[experimental] Na2Fe(CN)5(NO)(H2O)2 (for Fe, 298 K): quadrupole splitting = 1.73 mm/s
[experimental] SnBr2 (for Sn): quadrupole splitting = 0.2 mm/s
[experimental] FeN0.098 (austenite (fcc), Fe with 1 N neighbour; random-structure fit, for Fe): quadrupole splitting = 0.25 mm/s
[experimental] Fe1.11Ti0.89O3.31 (film, octahedral Fe3+ site, epitaxial film, paramagnetic, for Fe, 298 K): quadrupole splitting = 0.6 mm/s
[experimental] FeS (troilite, octahedral Fe2+, magnetically ordered, for Fe, 298 K): quadrupole splitting = 0.88 mm/s
[experimental] YSr2Cu2.78Fe0.01(SO4)0.21O7 (Pmmm, polycrystal, species B, fivefold pyramidal Cu(1) site, for Fe, 298 K): quadrupole splitting = 1.04 mm/s
[experimental] Dy3Fe27.4Cr1.6 (Fe site group 5 of 5, for Fe, 4.2 K): quadrupole splitting = 0.33 mm/s
[experimental] SrFe11O19 (P63/mmc, powder, magnetoplumbite, 4f2 site, nominal Fe-deficient composition, for Fe, 298 K): quadrupole splitting = 0.22 mm/s